Experimental results

Researchers measured BN (h-BN, trilayer, uncertainty 247, in the basal plane, 298 K) and found that its thermal conductivity is 602 W/(m K).

When Bi2Te2.7Se0.3 (polycrystal, n-type, as-pressed fine-grained, parallel to press direction) is measured, the thermal conductivity is 0.92 W/(m K).

When Cu (pure, 200 K) is measured, the thermal conductivity is 413 W/(m K).

Researchers measured Ti (Im-3m, polycrystal, bcc (β), 1400 K) and found that its thermal conductivity is 24 W/(m K).

When Al (at STP) is measured, the thermal conductivity is 237 W/(m K).

Researchers measured C (amorphous, 298 K) and found that its thermal conductivity is 1.59 W/(m K).

When Ar (solid, 60 K) is measured, the thermal conductivity is 0.3 W/(m K).

When W (Im-3m, bcc, 2000 K) is measured, the thermal conductivity is 103 W/(m K).

Researchers measured Ni (Fm-3m, fcc, 293 K) and found that its thermal conductivity is 87.9 W/(m K).

Researchers measured Ag (298 K) and found that its thermal conductivity is 462 W/(m K).

When TiNbAlC (lattice part, 300 K) is measured, the thermal conductivity is 8 W/(m K).

When Ge0.8Mn0.1Sb0.1Te (lattice part, nominal composition, 298 K) is measured, the thermal conductivity is 1.11 W/(m K).

When ZnS (polycrystal, cubic, CVD, hot isostatically pressed, multispectral grade) is measured, the thermal conductivity is 27 W/(m K).

Researchers measured Cu0.169Ni0.831 (composition converted from weight %, 293.15 K) and found that its thermal conductivity is 25.6 W/(m K).

Researchers measured Ru (polycrystal, 273 K) and found that its thermal conductivity is 119 W/(m K).

Researchers measured B2O3 (amorphous, 298 K) and found that its thermal conductivity is 0.52 W/(m K).

When ZnO (ceramic, rough guide value, 1073 K) is measured, the thermal conductivity is 5.3 W/(m K).

Researchers measured Be (473 K) and found that its thermal conductivity is 145 W/(m K).

When Mg2Sn (298 K) is measured, the thermal conductivity is 10 W/(m K).

When FeSi2 (β, lattice part, 300 K) is measured, the thermal conductivity is 4 W/(m K).

When Y2.7Yb0.3Al5O12 (garnet, 10 at% Yb-doped, approximate) is measured, the thermal conductivity is 4.8 W/(m K).

Researchers measured Al6Si2O13 (ceramic, mullite, 293 K) and found that its thermal conductivity is 4 W/(m K).

Researchers measured MnO (573 K) and found that its thermal conductivity is 3.5 W/(m K).

When U (373 K) is measured, the thermal conductivity is 26.4 W/(m K).

When MgAl2O4 (ceramic, spinel, 3-10% porosity, 1273 K) is measured, the thermal conductivity is 5.4 W/(m K).

Researchers measured C (graphite, pyrolytic graphite, in the basal plane, 300 K) and found that its thermal conductivity is 2000 W/(m K).

When Fe3O4 (353.9 K) is measured, the thermal conductivity is 4.35 W/(m K).

When AlN (ceramic, 3% porosity, 0.8% oxygen, 1600 K) is measured, the thermal conductivity is 17 W/(m K).

When Cd is measured, the thermal conductivity is 90.4 W/(m K).

When Pt (80 K) is measured, the thermal conductivity is 82 W/(m K).

When Si (resistivity 10 ohm m) is measured, the thermal conductivity is 145 W/(m K).

When Bi (in the basal plane, 373 K) is measured, the thermal conductivity is 9 W/(m K).